Values from experiment

- Si (Fd-3m, diamond cubic, indirect, 300 K): band gap (lab-measured) 1.12 eV
- CdTe (300 K): band gap (lab-measured) 1.43 eV
- In0.11Ga0.89As0.05P0.95 (indirect, from Te donor-bound exciton line plus 30 meV, photoluminescence, 2 K): band gap (lab-measured) 2.31 eV
- SrGeOSe2 (orthorhombic): band gap (lab-measured) 3.16 eV
- CuAlSe2 (I-42d, chalcopyrite, direct, 110 K): band gap (lab-measured) 2.65 eV
- SrCdSnS4 (orthorhombic): band gap (lab-measured) 2.05 eV
- ZnGeAs2 (I-42d, chalcopyrite, direct, 298 K): band gap (lab-measured) 1.15 eV
- InAs (direct, n = 1e17 to 4e17 cm-3, optical absorption and luminescence, 77 K): band gap (lab-measured) 0.4 eV
- GaAs (300 K): band gap (lab-measured) 1.42 eV
- Pb2Ge(SeO3)4 (monoclinic): band gap (lab-measured) 4.1 eV
- RbGaSnS4 (α, cubic): band gap (lab-measured) 2.7 eV
- SiC (F-43m, 3C, indirect, exciton energy gap, free-exciton binding energy not added, low temperature, optical absorption and luminescence): band gap (lab-measured) 2.39 eV
- ZnS (P63mc, wurtzite, direct, 298 K): band gap (lab-measured) 3.58 eV
- KBa2SnS4Cl (tetragonal): band gap (lab-measured) 2.3 eV
- KF: band gap (lab-measured) 10.7 eV
- GaN (wurtzite, 298 K): band gap (lab-measured) 3.4 eV